Laboratory data

PbLu3Nb6Cl15O6 (mean, inner O ligand, for Nb-O) | measured | bond length 1.992 Å
(NH4)2SiF6 (cubic, dynamic disorder of ammonium, for N-H) | measured | bond length 1.06 Å
Ce(CrO4)2(H2O)2 (O bound to Ce, one of three distances, for Cr-O) | measured | bond length 1.636 Å
ZrSiO4 (high-pressure phase, for Si-O) | measured | bond length 1.65 Å
Al5BO9 (mean over AlO4 tetrahedron, for Al-O, 298 K) | measured | bond length 1.7472 Å
TiO2 (Pbcn, TiO2(II), α-PbO2 type, four shorter bonds of the octahedron, for Ti-O) | measured | bond length 1.91 Å
CaZrO3 (perovskite, for Ca-O) | measured | bond length 2.81 Å
Zr2Al3 (Fdd2, orthorhombic, shortest of this pair, for Al-Al) | measured | bond length 2.67 Å
CuSO4(H2O)5 (water H2O(7), second H, for O-H) | measured | bond length 0.97 Å
Kr (solid, for Kr-Kr, 4 K) | measured | bond length 4 Å
Li(N2H5)SO4 (for N-H) | measured | bond length 1.02 Å
La2Ni7 (P63/mmc, powder, Ce2Ni7 type, for Ni-Ni) | measured | bond length 2.44 Å